For Bi3Sr, the bandgap is zero.

For BaPb0.75Bi0.25O3, the bandgap is zero.